In the laboratory, Pt shows a transverse speed of sound of 1.7 km/s.
According to lab measurements, SiO2 (amorphous) has a transverse speed of sound of 3.8 km/s.
In the laboratory, Si (Fd-3m, diamond, slow transverse mode, along [110]) shows a transverse speed of sound of 4.7 km/s.
In the laboratory, AlAs (F-43m, zincblende, along [111]) shows a transverse speed of sound of 3.3 km/s.
In the laboratory, K (along [111], 190 K) shows a transverse speed of sound of 1.1 km/s.
According to lab measurements, CaO (Fm-3m, rock salt, Hill average of single-crystal constants, 273 K) has a transverse speed of sound of 4.7 km/s.
According to lab measurements, CaO (isotropic average from elastic moduli, 900 K) has a transverse speed of sound of 4.7 km/s.
In the laboratory, Mg0.8Fe0.2SiO3 (bronzite, displacement along [010], along [001]) shows a transverse speed of sound of 4.9 km/s.